Values from experiment

compound, source, unit cell
"Sn (I41/amd, β-Sn, white tin, 300 K)", measured, a = 5.82 Å
"MgCd3 (P63/mmc, Ni3Sn type)", measured, "a = 6.23 Å, c = 5.04 Å"
"SrRuO3 (orthorhombic, Pnma setting)", measured, "a = 5.57 Å, b = 7.84 Å, c = 5.53 Å"
YCoGa (TiNiSi type), measured, "a = 7.04 Å, b = 4.37 Å, c = 7.08 Å"
"CoSb (P63/mmc, NiAs type)", measured, c = 5.18 Å
"Tb2O2S (P-3m1, powder)", measured, "a = 3.82 Å, c = 6.6 Å"
YNiAl2 (MgCuAl2 type), measured, "a = 4.07 Å, b = 10.13 Å"
"NdGaO3 (GdFeO3 type, Pbn21)", measured, "a = 5.43 Å, b = 5.5 Å, c = 7.71 Å"
"LiCoMnO4 (Fd-3m, spinel)", measured, a = 8.06 Å
Ni50Mn37Sn13 (martensite), measured, "a = 4.31 Å, b = 2.87 Å, c = 8.4 Å"
"CaNi5H5.52 (powder, γ)", measured, "a = 9.31 Å, b = 5.31 Å, c = 8.14 Å"
"Ca2Al2.925Fe0.075Si3O12(OH) (zoisite, natural, 298 K)", measured, "a = 16.2 Å, b = 5.54 Å, c = 10.07 Å"
(NH4)3F(MoO(O2)F4) (powder), measured, "a = 16.52 Å, b = 15.96 Å, c = 6.79 Å"
"CeRh2 (Fd-3m, MgCu2 type, from Rh-rich alloy)", measured, a = 7.53 Å
ZnSeO3 (orthorhombic), measured, "a = 6.23 Å, b = 7.2 Å, c = 11.99 Å"
ThB4 (tetragonal), measured, "a = 7.26 Å, c = 4.11 Å"